Values from experiment

[lab-measured] Cs4Th(SO4)4(H2O): density = 3.895 g/cm³
[lab-measured] La (given as specific gravity): density = 6.166 g/cm³
[lab-measured] YbB6 (cubic): density = 5.57 g/cm³
[lab-measured] H2O (R-3, ice II, high-pressure phase held at 1 atm, 98 K): density = 1.17 g/cm³
[lab-measured] Pu (β, body-centred monoclinic, 406 K): density = 17.82 g/cm³
[lab-measured] Al(OH)3 (P21/c, gibbsite): density = 2.421 g/cm³
[lab-measured] Al2O3 (R-3c, polycrystal, α, slurry-spun continuous fiber, >99% alumina): density = 3.95 g/cm³
[lab-measured] MnCl2 (R-3m, scacchite): density = 2.98 g/cm³
[lab-measured] NbO (B1 with vacancy ordering): density = 7.3 g/cm³
[lab-measured] Al4(OH)8Si4O10 (metahalloysite, calculated from unit cell): density = 2.61 g/cm³
[lab-measured] Al2O3 (γ): density = 3.64 g/cm³
[lab-measured] InSI (tetragonal, experimental density, not X-ray): density = 4.11 g/cm³
[lab-measured] PuOCl (P4/nmm, tetragonal, PbFCl type): density = 8.81 g/cm³
[lab-measured] BaSO4 (barite, 288 K): density = 4.4662 g/cm³
[lab-measured] MgCl2(H2O)6 (C2/m, bischofite): density = 1.57 g/cm³
[lab-measured] BaO (Fm-3m, halite): density = 6.09 g/cm³